Measured properties

By experiment, one obtains for K2Mn(SO4)2(H2O)2 (triclinic) a unit cell of a = 6.09 Å, b = 7.74 Å, c = 10.87 Å. Measurements on TmRh3B2 (ErIr3B2 type) yield a unit cell of a = 5.357 Å, b = 9.285 Å, c = 3.091 Å. Measurements on Gd(OH)2Cl (1s monoclinic) yield a unit cell of a = 6.165 Å. Measurements on NbSe2I2 (monoclinic) yield a unit cell of a = 6.89 Å, c = 7.51 Å. By experiment, one obtains for Li0.52V2O5 (ε) a unit cell of a = 11.38 Å, b = 3.57 Å, c = 4.52 Å. Measurements on TbFe11Ti (I4/mmm, ThMn12 type) yield a unit cell of a = 8.537 Å, c = 4.808 Å. Measurements on Ca9Y(VO4)7 (R3c, powder, whitlockite-type) yield a unit cell of a = 10.832 Å, c = 37.888 Å. By experiment, one obtains for Fe7.6Ni0.4O6.35(OH)9.65Cl1.25 (powder, akaganeite) a unit cell of a = 10.6 Å, b = 3.034 Å, c = 10.513 Å. By experiment, one obtains for UAl21Cr2 a unit cell of a = 10.197 Å, c = 14.412 Å. By experiment, one obtains for DyNiAl4 (YNiAl4 type) a unit cell of a = 4.056 Å, b = 15.13 Å, c = 6.63 Å. Measurements on Pd9Te4 (telluropalladinite) yield a unit cell of a = 7.45 Å, b = 13.95 Å, c = 8.82 Å. By experiment, one obtains for Sb2Tl7 (cubic) a unit cell of a = 11.613 Å. By experiment, one obtains for CuEr5Pb3Se11 (orthorhombic) a unit cell of b = 13.48 Å. Measurements on Sc0.31Mn0.69B2 (P6/mmm, 298 K) yield a unit cell of a = 3.051 Å, c = 3.077 Å. Measurements on Li2O2 (hexagonal) yield a unit cell of c = 7.71 Å. By experiment, one obtains for MgAl2O4 (spinel) a unit cell of a = 8.09 Å. By experiment, one obtains for HgO (hexagonal, cinnabar type) a unit cell of a = 3.577 Å, c = 8.681 Å. By experiment, one obtains for Yb0.39In0.02Co2.4Fe1.6Sb12 (Im-3, powder, filled skutterudite) a unit cell of a = 9.087 Å. By experiment, one obtains for SrSn3 (R-3m, Mg3In type) a unit cell of a = 6.94 Å, c = 33.01 Å. Measurements on HAl(UO2)4(PO4)4(H2O)16 (sabugalite, tetragonal) yield a unit cell of a = 6.96 Å. Measurements on Tm9Fe10Ge10 yield a unit cell of a = 5.386 Å, b = 13.306 Å, c = 13.916 Å. By experiment, one obtains for Cs2MgSn3Se8 (orthorhombic) a unit cell of a = 7.905 Å, b = 12.766 Å, c = 18.474 Å. By experiment, one obtains for Ca9.983(PO4)6Cl1.966 (apatite, monoclinic, unique axis c) a unit cell of a = 9.643 Å, b = 19.279 Å, c = 6.766 Å. Measurements on CrSb2 (loellingite) yield a unit cell of a = 6.027 Å. Measurements on TiAl2Fe (Fm-3m, T2, Mg6Cu16Si7 type) yield a unit cell of a = 11.99 Å. Measurements on NaNO3 (R-3c, calcite type, 298 K) yield a unit cell of a = 5.07 Å, c = 16.82 Å. By experiment, one obtains for Sc2Ni21B6 (Fm-3m, 298 K) a unit cell of a = 10.585 Å. Measurements on HoMnO3 (P63cm, hexagonal, LuMnO3 type, cooled from 1100 °C, 298 K) yield a unit cell of a = 6.136 Å, c = 11.42 Å. By experiment, one obtains for (PbSe)0.99WSe2 (film, misfit layer compound) a unit cell of c = 12.697 Å. Measurements on YbFeMnO4 (R-3m, (1,1)-type) yield a unit cell of a = 3.457 Å. By experiment, one obtains for ZrMn2 a unit cell of c = 8.276 Å. By experiment, one obtains for ZnLu2S4 (olivine type) a unit cell of a = 13.183 Å.